Laboratory data

- Zn: work function (experimental) 4.24 eV
- TiC: work function (experimental) 3.4 eV
- Pr0.91La0.09B6 (effective work function, activated at 1923 K; bulk composition, surface La-enriched, 1873 K): work function (experimental) 2.94 eV
- MgO (film, 2 nm film on Mo(100) or W(110)): work function (experimental) 2.7 eV
- Cu: work function (experimental) 4.38 eV
- Ta (thermionic cathode material): work function (experimental) 4.12 eV
- W (Richardson work function, not temperature-corrected): work function (experimental) 4.52 eV
- Cu (film, clean film prepared in ultrahigh vacuum): work function (experimental) 4.52 eV
- C (monolayer, graphene, approximate value): work function (experimental) 4.5 eV
- Cs7O (approximate value): work function (experimental) 1.75 eV
- Al2O3: work function (experimental) 3.77 eV
- Cu (polycrystal, 1100 to 1300 K): work function (experimental) 4.41 eV